Laboratory data

As measured, SrSnF6 (relative to β-Sn, for Sn) is found to have an isomer shift of -3 mm/s. Mg0.914Fe0.076Al1.999O4 (Fd-3m, spinel, vs room-temperature alpha-iron; Fe2+, smaller-splitting doublet; quenched from 1000 C, for Fe, 240 K) was studied experimentally, and its isomer shift equals 0.99 mm/s. As measured, Ni0.53Fe2.43O4 (spinel, against Fe metal; Fe2+ sextet, site not settled, for Fe, 285 K) is found to have an isomer shift of 0.55 mm/s. As measured, IrBr3(H2O) (193Ir 73 keV line, against 193Os/Os source, for Ir, 4.2 K) is found to have an isomer shift of -2.6 mm/s. As measured, YBa2(Cu0.95Fe0.05)3O7 (powder, relative to Fe metal; doublet C; similar for all Fe and oxygen contents, oxygen content nominal, for Fe) is found to have an isomer shift of 0.03 mm/s. LaFeAsO0.89F0.11 (powder, relative to alpha-Fe, for Fe, 298 K) was studied experimentally, and its isomer shift equals 0.45 mm/s. SbF5 (powder, relative to SnO2 source; frozen liquid, for Sb, 78 K) was studied experimentally, and its isomer shift equals 2.2 mm/s. Sm (relative to 149Eu in EuF3 source, for Sm) was studied experimentally, and its isomer shift equals 0.25 mm/s. Os (dilute 181Ta impurity in host metal (181W source), relative to Ta metal absorber, for Ta, 298 K) was studied experimentally, and its isomer shift equals -2.4 mm/s. As measured, FeTi (relative to Fe metal, for Fe) is found to have an isomer shift of -0.14 mm/s. As measured, Gd(Fe0.83Al0.17)12 (I4/mmm, ThMn12 type, relative to alpha-Fe; subspectrum I, assigned to 8i site, annealed, for Fe, 298 K) is found to have an isomer shift of 0.05 mm/s. As measured, GaSb (vs CuI; dilute 129I impurity from implanted 129mTe, after laser annealing, probably substitutional site, for I, 4.2 K) is found to have an isomer shift of -0.7 mm/s. Sm2Fe17N2.6 (18h site, relative to room-temperature alpha-iron, for Fe, 85 K) was studied experimentally, and its isomer shift equals 0.21 mm/s. As measured, Pt (dilute Au impurity in host, extrapolated to zero Au content, relative to Au metal, for Au, 4.2 K) is found to have an isomer shift of 1.4 mm/s.